Reported measurements

composition & method & unit cell \\
\hline
Ca(N3)2(H2O)1.5 & experiment & a = 11.59 Å, b = 6.14 Å, c = 7.83 Å \\
GeSe0.75Te0.25 (hexagonal, long-c polytype) & experiment & a = 3.817 Å \\
Pu (monoclinic, 294 K) & experiment & a = 6.18 Å, b = 4.82 Å, c = 10.97 Å \\
In12Sn5S23 (monoclinic) & experiment & a = 28 Å, b = 3.85 Å, c = 15.58 Å \\
MnSb (hP4) & experiment & a = 4.14 Å \\
Na2TiF6 (twinned crystal, pseudo-trigonal) & experiment & c = 5.08 Å \\
Ca0.92Na0.08FFeAs (P4/nmm, ZrCuSiAs type) & experiment & a = 3.877 Å, c = 8.599 Å \\
Mn (P4132, β) & experiment & a = 6.302 Å \\
KBi(MoO4)2 (I41/a, H0_4 type) & experiment & a = 5.39 Å, c = 11.94 Å \\
EuS (Fm-3m, NaCl type) & experiment & a = 5.96 Å \\
AgInS2 (I-42d, chalcopyrite, low-temperature form, 298 K) & experiment & a = 5.828 Å, c = 11.19 Å \\
Ni49.2Mn20.5Fe5.3Ga25.0 (polycrystal, cubic austenite, 298 K) & experiment & a = 5.814 Å \\